Gap
- Li2Pt3B: 0 eV
- tricobalt boride (Co3B): 0 eV